Reported measurements

By experiment, one obtains for Fe2B a melting point of 1390 °C.
By experiment, one obtains for TlCl3(H2O)4 a melting point of 35 °C.
By experiment, one obtains for Mo2B5 a melting point of 2210 °C.
By experiment, one obtains for Ir (fcc) a melting point of 2450 °C.
By experiment, one obtains for Co2P (congruent) a melting point of 1390 °C.
Measurements on Na2ThCl6 yield a melting point of 360 °C.
By experiment, one obtains for ClF5 (solid) a melting point of -103 °C.
Measurements on NiO (Fm-3m, NaCl type) yield a melting point of 1950 °C.